Values from experiment

compound, source, monoclinic angle β [°]
CaB3O4(OH)3(H2O) (colemanite), measured, 110
SbTeI (monoclinic), measured, 81.12
Ca2(Mg4.6Al1.4)(Si2.5Al5.5)O20(OH)4 (clintonite), measured, 100
Tm2WO6, measured, 104.45
Y2WO6, measured, 104.43
CaFeSi2O6 (hedenbergite), measured, 104.33
"Fe3Se4 (powder, monoclinic, pseudo NiAs type, 372 K)", measured, 91.807
Hg2(NO3)2(H2O)2, measured, 103.8
Pb3GeAl10O20 (I2/m setting), measured, 90
"La0.8Tb0.2NbO4 (powder, monoclinic)", measured, 94.103
"NiP2 (PdP2 type, 298 K)", measured, 126.22
"Ni50.4Mn29.4Ga20.2 (polycrystal, 7M martensite, microwire after ordering anneal, 298 K)", measured, 93.5
Pb5(CrO4)2(PO4)2(H2O) (embreyite), measured, 103
HfNi0.36S2, measured, 90
Ca8Al4(Al4Si5)O12(OH)36(H2O)10 (vertumnite), measured, 119.72
CaMg(AsO4)F (tilasite), measured, 121.17